| composition | activation energy of diffusion [kJ/mol], experimental |
|---|---|
| Ge (for Sb) | 234.1 |
| Al2O3 (polycrystal, for Am, 1473 to 1703 K) | 564 |
| Mg (P63/mmc, hcp (A3), for Mg, in the basal plane, 775 to 906 K) | 138.2 |
| Ni (for Cu) | 258 |
| Fe (Im-3m, α (bcc), for Fe) | 251 |
| NaCl (Fm-3m, sodium chloride, representative literature value, for Na) | 190 |
| Al (Fm-3m, fcc, bulk self-diffusion, for Al) | 142 |
| Li (Im-3m, bcc, for Li) | 55.3 |
| Cu (for Ag, 853 to 1253 K) | 195 |
| Fe0.98Ti0.02 (polycrystal, for Fe, 1273 to 1673 K) | 216.5 |
| Ge (for B) | 439 |
| Co (high-temperature term of two-exponential fit, for Co, 923 to 1743 K) | 440 |
| Cu0.528Zn0.472 (polycrystal, β, disordered, for Co, 743 to 973 K) | 112.6 |
| Ni0.9037Ti0.0963 (polycrystal, for Ni, 1202 to 1501 K) | 296 |
| Cr0.84Fe0.16 (polycrystal, for Cr, 1313 to 1673 K) | 268.8 |
| Cd (hcp, for Cd, in the basal plane, 420 to 587 K) | 82 |
| Al (polycrystal, for In, 673 to 873 K) | 115.6 |
| Al (for H, 753 to 913 K) | 33.3 |
| Fe0.953Si0.047 (polycrystal, for Fe, 1073 to 1573 K) | 232.4 |
| CdS (for Cu, 420 to 670 K) | 92.7 |
| Fe (α, chemical diffusion, about 0.7 at% Ti, for Ti, 1348 to 1498 K) | 248 |
| Ti (polycrystal, β, first term (Q1) of two-exponential fit, for Cr, 1243 to 1923 K) | 255.4 |
| Ni (polycrystal, for Ni, 1369 to 1668 K) | 284.7 |
| W (Im-3m, bcc, for W) | 641 |
| MgAl2O4 (Fd-3m, spinel, intrinsic, for O) | 439 |
| Fe0.975Sb0.025 (polycrystal, for Fe, 1169 to 1370 K) | 216.9 |
| Fe (γ, for C) | 138.2 |
| Ca5(PO4)3Cl (chlorapatite, 3He, meteoritic mineral, for He) | 109 |
| Ag (for Ag, 913 to 1228 K) | 189.2 |
| Mg2SiO4 (olivine, Mn-Mg interdiffusion, extrapolated to pure forsterite, for Mn, along c) | 429 |
| Ag (Fm-3m, fcc, for O) | 46 |
| Pr (polycrystal, β, for Ag, 1085 to 1195 K) | 90 |